Task: give the experimental result for Mg5(BO3)Cl2(OH)5(H2O)4 (at 589 nm, shabynite, middle principal value).
Answer: refractive index 1.6

Q: What refractive index has been measured for KFe3(SO4)2(OH)6 (at 589 nm, jarosite, anisotropic crystal)?
A: 1.8.